Values from experiment

OsSb2 (loellingite, four of the six metal-anion bonds, for Os-Sb, 298 K) was studied experimentally, and its bond length equals 2.639 Å.

V4O7 (mean in octahedron 1 (V1-V2), for V-O) was studied experimentally, and its bond length equals 1.977 Å.

As measured, Bi1.8Ce0.2Mo3O12 (powder, ordered defect scheelite, Mo(3)-O(6) weak bond, longest of five, for Mo-O) is found to have a bond length of 2.34 Å.

CuUO4 (P21/c, shortest U-O bonds, for U-O) was studied experimentally, and its bond length equals 1.9 Å.

PtP2 (pyrite type, for P-P, 298 K) was studied experimentally, and its bond length equals 2.172 Å.

MoCl3 (within Mo pairs of distorted CrCl3-like structure, for Mo-Mo) was studied experimentally, and its bond length equals 2.76 Å.

AgTlSe2 (shortest of four Tl-Se distances, for Tl-Se) was studied experimentally, and its bond length equals 3.11 Å.

SnCl2(H2O)2 (for Sn-Cl) was studied experimentally, and its bond length equals 2.59 Å.

Ca2As (I4/mmm, tetragonal, for Ca-As) was studied experimentally, and its bond length equals 3 Å.

U(Ni0.1Cu0.9)2Ge2 (I4/mmm, ThCr2Si2 type, for U-(Ni,Cu)) was studied experimentally, and its bond length equals 3.25 Å.

Tc (P63/mmc, hcp, for Tc-Tc, 298 K) was studied experimentally, and its bond length equals 2.7 Å.

Ge (Fd-3m, diamond, stated as at the melting point, for Ge-Ge) was studied experimentally, and its bond length equals 2.45 Å.

As measured, CdS (wurtzite, for Cd-S) is found to have a bond length of 2.51 Å.

Na8Al6Si6O24Cl2 (sodalite, for Na-O) was studied experimentally, and its bond length equals 2.351 Å.

HoP (Fm-3m, NaCl type (B1), for Ho-P) was studied experimentally, and its bond length equals 2.808 Å.

HgTe (F-43m, zincblende, for Hg-Te) was studied experimentally, and its bond length equals 2.81 Å.

As measured, As (amorphous, first maximum of radial distribution function, for As-As) is found to have a bond length of 2.45 Å.

CeSF (P4/nmm, powder, E01 type, tetragonal, for Ce-S) was studied experimentally, and its bond length equals 3.02 Å.

CaNaBeFSi2O6 (leucophanite, for Na-F) was studied experimentally, and its bond length equals 2.38 Å.

PbFe0.6W0.3Ti0.1O3 (ceramic, local tetragonal model, 2 short W-O bonds, for W-O, 297 K) was studied experimentally, and its bond length equals 1.77 Å.

CdTe (F-43m, zincblende, derived from lattice constant, for Cd-Te) was studied experimentally, and its bond length equals 2.806 Å.

As measured, La0.8Ca0.2Cr0.78Co0.1Cu0.12O3 (La-O2 bond, for La-O) is found to have a bond length of 2.454 Å.

MgSe (Fm-3m, NaCl type, mean M-X distance, for Mg-Se) was studied experimentally, and its bond length equals 2.725 Å.

As measured, Ga (Cmcm, metastable, alpha-U type (oC4), for Ga-Ga) is found to have a bond length of 2.68 Å.

VO2 (P21/c, monoclinic, single shortened V=O bond, for V-O) was studied experimentally, and its bond length equals 1.76 Å.

Si (for Si-Si) was studied experimentally, and its bond length equals 2.352 Å.

As measured, CrH (hexagonal close-packed, for Cr-H) is found to have a bond length of 1.91 Å.

SrIrO3 (C2/c, 6H, average in Ir1O6 octahedron, for Ir-O) was studied experimentally, and its bond length equals 2.006 Å.

As measured, ZrBr3 (P63/mcm, for Zr-Br) is found to have a bond length of 2.674 Å.

GaSb (four-coordinate structure, for Ga-Sb) was studied experimentally, and its bond length equals 2.64 Å.

V7O13 (P-1, Magnéli phase, triclinic, V3-V5 sites, in chain, metallic phase, for V-V, 298 K) was studied experimentally, and its bond length equals 2.92 Å.

P(CN)3 (for P-C) was studied experimentally, and its bond length equals 1.77 Å.